- Cs (standard enthalpy of vaporization to monatomic gas at 298 K, 298 K): cohesive energy (experimental) 77 kJ/mol
- S (standard enthalpy of atomisation, not 0 K, 298 K): cohesive energy (experimental) 276.98 kJ/mol
- Ba (Im-3m, bcc, sublimation enthalpy): cohesive energy (experimental) 180 kJ/mol
- Ni (Fm-3m, fcc, heat of sublimation): cohesive energy (experimental) 429.7 kJ/mol
- Cr (sublimation enthalpy to atoms at 298 K, 298 K): cohesive energy (experimental) 397 kJ/mol
- Li (enthalpy of atomisation): cohesive energy (experimental) 160 kJ/mol
- Li (standard enthalpy of atomisation): cohesive energy (experimental) 159.4 kJ/mol
- Tl (enthalpy of atomisation at 298 K, 298 K): cohesive energy (experimental) 180 kJ/mol
- Nb (standard sublimation enthalpy, 298 K): cohesive energy (experimental) 733 kJ/mol
- Na (atomization enthalpy at 298 K, 298 K): cohesive energy (experimental) 108 kJ/mol
- Ba(OH)2(H2O)8 (standard enthalpy of atomisation, 298 K): cohesive energy (experimental) 9931.6 kJ/mol
- Mo (standard enthalpy of atomisation at 298.15 K, 298 K): cohesive energy (experimental) 658.1 kJ/mol
- Cu (sublimation enthalpy to gaseous atoms): cohesive energy (experimental) 339.3 kJ/mol
- Pa (enthalpy of atomisation at 298.15 K, 298.15 K): cohesive energy (experimental) 607 kJ/mol
- Rh (atomisation enthalpy at 298 K, 298 K): cohesive energy (experimental) 556.9 kJ/mol
- Cd (enthalpy of atomization at 298 K, from standard state, 298 K): cohesive energy (experimental) 111.8 kJ/mol
- Ra (atomisation enthalpy at 298 K, 298 K): cohesive energy (experimental) 159 kJ/mol
- Hf (enthalpy of atomization at 298 K, from standard state, 298 K): cohesive energy (experimental) 619 kJ/mol
- Co (P63/mmc, hcp, standard enthalpy of atomisation at 298 K, 298 K): cohesive energy (experimental) 428.4 kJ/mol
- K (Im-3m, bcc, sublimation enthalpy near room temperature): cohesive energy (experimental) 90 kJ/mol
- Mg (enthalpy of atomization): cohesive energy (experimental) 147.3 kJ/mol
- Zn (enthalpy at 298 K, per formula unit, 298.15 K): cohesive energy (experimental) 130.73 kJ/mol
- Be: cohesive energy (experimental) 322 kJ/mol
- PdTe: cohesive energy (experimental) 626 kJ/mol
- Fe (heat of sublimation at 25 C, 298 K): cohesive energy (experimental) 416 kJ/mol
- Si (sublimation enthalpy to monatomic gas at 298 K, 298 K): cohesive energy (experimental) 455.6 kJ/mol
- LiCl: cohesive energy (experimental) 682 kJ/mol
- Li (bcc, standard enthalpy of atomization, 298 K): cohesive energy (experimental) 159 kJ/mol
- Ir (sublimation enthalpy to atoms at 298 K, 298 K): cohesive energy (experimental) 669 kJ/mol
- Ba (standard enthalpy of atomisation): cohesive energy (experimental) 179 kJ/mol
- C (Fd-3m, diamond, enthalpy of atomisation from thermochemical data, 298 K): cohesive energy (experimental) 714.79 kJ/mol
- Cr (standard enthalpy of atomization at 298 K, 298 K): cohesive energy (experimental) 398 kJ/mol